Experimental results

Researchers measured Dy (P63/mmc, hcp (α), 297 K) and found that its unit cell is a = 3.59 Å, c = 5.65 Å.
Researchers measured Fe4.8Si2B (I4/mcm, W5Si3 type (D8m), approximate metal content) and found that its unit cell is a = 8.82 Å, c = 4.34 Å.
When PtO2 (P63mc, powder, CdI2-type II, doubled c) is measured, the unit cell is a = 3.1 Å, c = 8.32 Å.
Researchers measured VO(PO4)(H2O)2 and found that its unit cell is a = 6.2 Å, c = 7.41 Å.
When Pd5Bi3 (P63/mmc, B8_1 (NiAs type)) is measured, the unit cell is a = 4.48 Å, c = 5.86 Å.
Researchers measured Se (monoclinic, monoclinic form with beta near 93 deg) and found that its unit cell is a = 12.85 Å, b = 8.07 Å, c = 9.31 Å.
When La3Ga5.5Nb0.5O14 (P321, langasite type, sample 1, slightly La- and O-deficient) is measured, the unit cell is a = 8.23 Å, c = 5.13 Å.
When HoRu2Ge2 (I4/mmm, CeAl2Ga2 type) is measured, the unit cell is a = 4.21 Å, c = 9.8 Å.
Researchers measured InN (P63mc, wurtzite, along a) and found that its unit cell is a = 3.55 Å.
Researchers measured Rb3(NO3)(B12H12) (monoclinic, distorted anti-perovskite) and found that its unit cell is a = 7.21 Å, b = 21.46 Å, c = 19.1 Å.
Researchers measured HoNi12B6 (298 K) and found that its unit cell is a = 9.52 Å, b = 7.36 Å, c = 10.96 Å.
When Pb4Fe(AsO3)2Cl4(H2O)2 (nealite) is measured, the unit cell is a = 6.55 Å, b = 10.24 Å, c = 5.59 Å.
When Ti3Pt (Pm-3n, A15) is measured, the unit cell is a = 5.03 Å.
When Pb3GeAl10O20 (I2/m setting) is measured, the unit cell is a = 14.39 Å, b = 11.44 Å, c = 5 Å.
Researchers measured CaC2 (triclinic) and found that its unit cell is a = 8.42 Å, b = 3.94 Å, c = 11.84 Å.
Researchers measured VO(HPO4)(H2O)0.5 and found that its unit cell is a = 7.42 Å, b = 9.59 Å, c = 5.69 Å.
Researchers measured FeNb3Se10 and found that its unit cell is b = 3.48 Å.
When WO2 (monoclinic) is measured, the unit cell is a = 5.55 Å.
When NaEr(WO4)2 (I41/a, scheelite) is measured, the unit cell is a = 5.2 Å.
When Y2Co17 (R-3m, Th2Zn17 type) is measured, the unit cell is a = 8.34 Å, c = 12.19 Å.
Researchers measured Ca4Al2O6(HBO3)(H2O)12 (R-3c, powder, 6R) and found that its unit cell is a = 5.78 Å, c = 49.55 Å.
Researchers measured IrGe1.5Se1.5 (skutterudite, pseudocubic cell) and found that its unit cell is a = 8.56 Å.
When Cu5Zn8 (film, γ, in cold-sprayed Cu-Zn coating, 450 C air) is measured, the unit cell is a = 8.9 Å.
Researchers measured C60 and found that its unit cell is a = 14.11 Å.